Experimental results

## MgO (film, representative value for 1-8 um)
Measured results
refractive index: 1.68

## Cr2O3
Measured results
refractive index: 2.4